Values from experiment

| compound | core-level binding energy [eV], lab-measured |
|---|---|
| Na2MoO4 (1s, C 1s = 285.0 eV reference, for O) | 530.7 |
| CsBr (4p1/2, for Cs) | 169.7 |
| Na2WO4(H2O)2 (3d5/2, for W) | 1810.4 |
| Na4P2O7 (2p, for P) | 133.3 |
| BaCO3 (powder, 3d5/2, for Ba) | 779.6 |
| Ra (5p3/2, for Ra) | 153 |